[experimental] Y2O3 (film, at 550 nm, mean of prebaked and postbaked): refractive index = 1.789
[experimental] InSb (at 372 nm): refractive index = 3.525
[experimental] Ca2Mn(PO4)2(H2O)2 (P-1, at 589 nm, fairfieldite, least principal value): refractive index = 1.636
[experimental] KBr (at 60 nm): refractive index = 0.97
[experimental] NiSO4(H2O)7 (at 589 nm, morenosite, least principal value): refractive index = 1.47
[experimental] Be3Al2(SiO3)6 (P6/mcc, at 589 nm, beryl, natural emerald, Chivor, Colombia, in the basal plane): refractive index = 1.579
[experimental] P (at 589 nm, red, triclinic, middle principal value): refractive index = 3.2
[experimental] SrSO4 (at 589 nm, celestite): refractive index = 1.63
[experimental] TiO2 (I41/amd, at 589.3 nm, anatase): refractive index = 2.5612
[experimental] CaCO3 (at 589 nm, calcite, in the basal plane): refractive index = 1.65
[experimental] ZnS (polycrystal, at 10000 nm): refractive index = 2.1986
[experimental] Al2O3 (film, at 1600 nm, substrate at 300 C or 40 C): refractive index = 1.59
[experimental] LiF (at 420 nm): refractive index = 1.3978
[experimental] MnFe2(PO4)2(OH)2(H2O)6 (at 589 nm, strunzite, least principal value): refractive index = 1.619
[experimental] ZnO (film, at 450 nm): refractive index = 2.07
[experimental] MgSO4(H2O) (at 589 nm, kieserite, greatest principal value): refractive index = 1.584
[experimental] Ca3SiO5 (at 589 nm, in the basal plane): refractive index = 1.724
[experimental] Ca2B14O20(OH)6(H2O)5 (P21/c, at 589 nm, ginorite, greatest principal value): refractive index = 1.579
[experimental] SiO2 (at 589 nm, β-quartz, along c, 853 K): refractive index = 1.54
[experimental] Rb2SeO4 (at 656 nm, orthorhombic, middle principal value): refractive index = 1.5509
[experimental] Cr5Si3 (film, at 619.9 nm, polycrystalline film): refractive index = 1.807
[experimental] Si (optical frequencies): refractive index = 3.4
[experimental] SiO2 (amorphous, film, at 632.8 nm): refractive index = 1.455
[experimental] Pb4(SO4)(CO3)2(OH)2 (Pbca, at 589 nm, macphersonite, least principal value): refractive index = 1.87